[experimental] Al2O3 (ceramic, 99+% alumina ceramic, typical value): Young's modulus = 345 GPa
[experimental] TeO2: Young's modulus = 45 GPa
[experimental] MgO (ceramic): Young's modulus = 314 GPa
[experimental] SrO (Hill average of single-crystal elastic constants, 300 K): Young's modulus = 142.3 GPa